composition & method & unit cell \\
\hline
CoMnO3 (R-3, ilmenite, 298 K) & experiment & a = 4.933 Å, c = 13.71 Å \\
SnMg2O4 (Fd-3m, H1_1 (spinel type)) & experiment & a = 8.6 Å \\
Na4Sc2Ge4O13 & experiment & a = 14.3 Å, b = 5.46 Å, c = 14.65 Å \\
WN (P-6m2, MoC type, hexagonal) & experiment & a = 2.899 Å, c = 2.832 Å \\
Ni2P (P-62m, Fe2P type, annealed at 700 °C, in Ni-P-Sn multiphase sample) & experiment & a = 5.859 Å \\
Ca16(H2O)18.72(Be(OH)2)8Si32Al16O104 (I4/mcm, roggianite) & experiment & a = 18.33 Å, c = 9.16 Å \\
Ce2SnSe4 (CaFe2O4 type) & experiment & a = 11.8 Å, b = 14.05 Å, c = 4.12 Å \\
Pt3Fe (Pm-3m, isoferroplatinum) & experiment & a = 3.866 Å \\
LiZnRhF6 (P42/mnm, trirutile) & experiment & a = 4.663 Å, c = 9.235 Å \\
LiAl(MoO4)2 & experiment & a = 7.1 Å, b = 7.25 Å, c = 6.67 Å \\
ZnIn2Se4 (I-4, defect chalcopyrite, 298 K) & experiment & a = 5.711 Å, c = 11.42 Å \\
Pt5GaP (tetragonal) & experiment & a = 3.897 Å, c = 6.651 Å \\
Na7Pa6F31 (R-3) & experiment & a = 14.81 Å, c = 9.85 Å \\
FeP2 (oP6) & experiment & a = 4.99 Å \\
ThGe1.6 (distorted α-ThSi2 type) & experiment & a = 5.913 Å, b = 5.889 Å, c = 14.219 Å \\
In2Bi (P6/mmm, C32, disordered) & experiment & a = 5.5 Å, c = 3.29 Å \\